Task: give the experimental result for MgSO4(H2O) (kieserite, 298 K).
Answer: density 2.6 g/cm³